Ce (γ, 298 K) was studied experimentally, and its heat capacity equals 6.4 cal/(mol K). K (298 K) was studied experimentally, and its heat capacity equals 7.5 cal/(mol K). Ag3PO4 (mean over temperature range, 293 to 325 K) was studied experimentally, and its heat capacity equals 38 cal/(mol K). As measured, MgWO4 (298 K) is found to have a heat capacity of 26 cal/(mol K). As measured, Cu2O (298 K) is found to have a heat capacity of 15 cal/(mol K). As measured, PuP (298 K) is found to have a heat capacity of 15 cal/(mol K). As measured, XeF4 (solid, 300 K) is found to have a heat capacity of 28 cal/(mol K). HgI2 (298 K) was studied experimentally, and its heat capacity equals 19 cal/(mol K). As measured, Y2(SO4)3 (mean over the temperature range, 273 to 373 K) is found to have a heat capacity of 62 cal/(mol K). CaSiO3 (pseudowollastonite, 298 K) was studied experimentally, and its heat capacity equals 21 cal/(mol K). LiI (Fm-3m, rock-salt) was studied experimentally, and its heat capacity equals 13 cal/(mol K). Nb2O5 (high temperature form, 298 K) was studied experimentally, and its heat capacity equals 32 cal/(mol K). CsCN (298 K) was studied experimentally, and its heat capacity equals 16 cal/(mol K). As measured, Ni (Fm-3m, fcc) is found to have a heat capacity of 6 cal/(mol K). Y (hcp, 298 K) was studied experimentally, and its heat capacity equals 6.3 cal/(mol K). CaSO3 (298 K) was studied experimentally, and its heat capacity equals 22 cal/(mol K). NdCl3(H2O)6 (extrapolated from below about 260 K to 298 K, 298 K) was studied experimentally, and its heat capacity equals 87 cal/(mol K). As measured, GeSe (298 K) is found to have a heat capacity of 12 cal/(mol K). KNO2 (rhombic, 298 K) was studied experimentally, and its heat capacity equals 26 cal/(mol K). NH4I (298 K) was studied experimentally, and its heat capacity equals 20 cal/(mol K). As measured, Ce2O3 (298 K) is found to have a heat capacity of 27 cal/(mol K). As measured, Mg2Ge (298 K) is found to have a heat capacity of 17 cal/(mol K). As measured, HgCl2 is found to have a heat capacity of 19 cal/(mol K). As measured, FeAs2 (constant value given for the temperature range, 283 to 373 K) is found to have a heat capacity of 18 cal/(mol K).